When NaBr (Fm-3m, NaCl type) is measured, the zone-centre TO phonon is 134 cm⁻¹. Researchers measured C (Fd-3m, film, diamond, CVD film) and found that its zone-centre TO phonon is 1330 cm⁻¹. When CeO2 (Fm-3m, fluorite) is measured, the zone-centre TO phonon is 274 cm⁻¹. Researchers measured CdS (P63mc, wurtzite, E1, bulk) and found that its zone-centre TO phonon is 235 cm⁻¹. Researchers measured Al0.30Ga0.70As (AlAs-like mode) and found that its zone-centre TO phonon is 360 cm⁻¹. When ZnO (E1, polarised perpendicular to c) is measured, the zone-centre TO phonon is 407 cm⁻¹. When AgBr is measured, the zone-centre TO phonon is 80 cm⁻¹. When MnO (Fm-3m, rocksalt, 298 K) is measured, the zone-centre TO phonon is 268 cm⁻¹.